Experimental results

## Nb3Al (Pm-3n, Cr3Si type, as cast)
Measured results
unit cell: a = 5.187 Å